Sb2O3 (I, orthorhombic, 298 K) by measurement -> formation enthalpy -165.4 kcal/mol
ZnCl2 by measurement -> formation enthalpy -97 kcal/mol
CdSO4(H2O)1 (298 K) by measurement -> formation enthalpy -295.6 kcal/mol
Ir3Si (298 K) by measurement -> formation enthalpy -36.7 kcal/mol
NaH (298 K) by measurement -> formation enthalpy -14 kcal/mol
La2O3 by measurement -> formation enthalpy -447.3 kcal/mol
U2N3 (298 K) by measurement -> formation enthalpy -169.4 kcal/mol
Ca2Mg5Si8O22(OH)2 (tremolite) by measurement -> formation enthalpy -2951.5 kcal/mol
KAlSi3O8 (microcline, 298 K) by measurement -> formation enthalpy -946 kcal/mol
K3Bi (Na3Bi type, 298 K) by measurement -> formation enthalpy -54.1 kcal/mol
As (amorphous, β, 298 K) by measurement -> formation enthalpy 1 kcal/mol
NpCl3 (298 K) by measurement -> formation enthalpy -216 kcal/mol
VOCl2 (298 K) by measurement -> formation enthalpy -165 kcal/mol
TiAs (298 K) by measurement -> formation enthalpy -35.8 kcal/mol
Ga2O (298 K) by measurement -> formation enthalpy -82 kcal/mol
Zn(NH2)2 (powder) by measurement -> formation enthalpy -35 kcal/mol
PuO2 (298 K) by measurement -> formation enthalpy -252.35 kcal/mol
LaCl3 (298 K) by measurement -> formation enthalpy -255.91 kcal/mol
CuCl by measurement -> formation enthalpy -35.4 kcal/mol
HClO4(H2O) (solid, 298.15 K) by measurement -> formation enthalpy -91.35 kcal/mol
Rb2TiCl4 by measurement -> formation enthalpy -353.5 kcal/mol
PbO (yellow, I) by measurement -> formation enthalpy -52.07 kcal/mol
BaCl2 (298 K) by measurement -> formation enthalpy -197 kcal/mol
Cd(OH)Cl (298 K) by measurement -> formation enthalpy -119 kcal/mol